## Re (P63/mmc, hcp)
Experimental results
heat capacity: 6.14 cal/(mol K)

## Co(NH3)5Cl3 (298 K)
Experimental results
heat capacity: 57.2 cal/(mol K)

## K2SiO3 (298 K)
Experimental results
heat capacity: 28.3 cal/(mol K)

## Cu (mean over 0-100 C, 273 to 373 K)
Experimental results
heat capacity: 5.91 cal/(mol K)

## ZnS (F-43m, sphalerite, 298 K)
Experimental results
heat capacity: 10.8 cal/(mol K)

## Pd4Se (P-421c, 298.15 K)
Experimental results
heat capacity: 32.75 cal/(mol K)

## Fe (α (bcc), 298.16 K)
Experimental results
heat capacity: 5.98 cal/(mol K)

## CsF (298 K)
Experimental results
heat capacity: 12.21 cal/(mol K)